Experimental results

## PuO2 (Fm-3m, polycrystal, fluorite, 298 K)
Lab-measured results
Young's modulus: 268 GPa

## (ZrO2)0.97(Y2O3)0.03 (partially stabilized zirconia, 298 K)
Lab-measured results
Young's modulus: 205 GPa

## Be (P63/mmc, hcp)
Lab-measured results
Young's modulus: 303 GPa

## Ti0.706V0.294 (polycrystal, β (bcc), VRH average of measured single-crystal constants)
Lab-measured results
Young's modulus: 83.4 GPa

## Zn (298 K)
Lab-measured results
Young's modulus: 103 GPa

## W (reinforcement fibre)
Lab-measured results
Young's modulus: 410 GPa

## Mg (polycrystal, commercial purity, wrought)
Lab-measured results
Young's modulus: 45 GPa

## CsCl (polycrystal, cubic, 293 K)
Lab-measured results
Young's modulus: 25 GPa

## Al85Y10Ni5 (amorphous)
Lab-measured results
Young's modulus: 63 GPa

## W
Lab-measured results
Young's modulus: 388.3 GPa

## Ti3AlC2 (312 MAX phase, mean over grain orientations, 298 K)
Lab-measured results
Young's modulus: 260 GPa

## Fe (300 K)
Lab-measured results
Young's modulus: 209.8 GPa

## SiC (amorphous, film)
Lab-measured results
Young's modulus: 240 GPa

## BeO
Lab-measured results
Young's modulus: 395 GPa

## Ti (>99% pure)
Lab-measured results
Young's modulus: 107 GPa

## Cu0.53Ni0.47 (nominal 55Cu-45Ni by weight)
Lab-measured results
Young's modulus: 170 GPa